Experimental results

## CdTe (77 K)
Measured results
hole mobility: 0.1 m²/(V s)

## Te (300 K)
Measured results
hole mobility: 0.06 m²/(V s)

## Sn (gray, 298 K)
Measured results
hole mobility: 0.1 m²/(V s)